Values from experiment

Experiment gives Ba(N3)2 (monoclinic, 298 K) a unit cell of a = 5.43 Å, b = 4.4 Å, c = 9.61 Å.
Experiment gives HoMg (Pm-3m, CsCl type, 298 K) a unit cell of a = 3.77 Å.
Experiment gives N2H4(H2O) (trigonal) a unit cell of a = 4.87 Å, c = 10.94 Å.
Experiment gives Li0.92Cu0.08NbO3 (R3c, powder, LiNbO3 type) a unit cell of a = 5.16 Å, c = 13.86 Å.
Experiments find that ZnO has a unit cell of a = 3.24 Å, c = 5.19 Å.
Experiment gives Pb10Si3Cr3O24F2 (P63/m, powder, apatite, nominal composition) a unit cell of c = 7.45 Å.
Experiment gives La1.95Sr0.05CuO4 (orthorhombic, nominal O4, 298 K) a unit cell of c = 13.16 Å.
Experiments find that VBr2 (P-3m1, CdI2 type) has a unit cell of a = 3.77 Å.
Experiments find that Li3AlP2 (orthorhombic) has a unit cell of a = 11.47 Å.
Experiment gives GaTh2 (I4/mcm, CuAl2 type) a unit cell of a = 7.47 Å, c = 5.93 Å.
Experiment gives Zn1.5Li0.4Ti1.1O3.8F0.2 (Fd-3m, spinel) a unit cell of a = 8.45 Å.
Experiment gives Tl2Ba2CuO6 (orthorhombic Tl-2201) a unit cell of a = 5.47 Å, b = 5.48 Å, c = 23.28 Å.